Laboratory data

[experimental] GaAs (300 K): heat capacity = 47 J/(mol K)
[experimental] Be (P63/mmc, hcp, 293 K): heat capacity = 16.99 J/(mol K)
[experimental] Y2O3 (298 K): heat capacity = 97.15 J/(mol K)
[experimental] Na2CO3 (298 K): heat capacity = 112.3 J/(mol K)
[experimental] Pt (fcc, 293 K): heat capacity = 25.4 J/(mol K)
[experimental] S (native sulphur): heat capacity = 23.83 J/(mol K)
[experimental] CuO (293 K): heat capacity = 43 J/(mol K)
[experimental] CrCl2 (298 K): heat capacity = 71.2 J/(mol K)